Experimental results

compound & method & Young's modulus [GPa] \\
\hline
Au & experiment & 78.46 \\
Mg (P63/mmc, polycrystal, hcp, annealed sheet) & experiment & 44.62 \\
C (amorphous, film, diamond-like carbon, hydrogen-free, deposited at 1e-1 Pa) & experiment & 450 \\
Fe (polycrystal, ingot iron, 99.9+% Fe) & experiment & 208 \\
Cu (minimum over crystal directions) & experiment & 66.9 \\
Cu (Fm-3m, fcc) & experiment & 123.6 \\
Cr (polycrystal, swaged arc-cast electrolytic metal, recrystallized at 1200 C, 873 K) & experiment & 200 \\
WC (P-6m2, α-WC) & experiment & 706 \\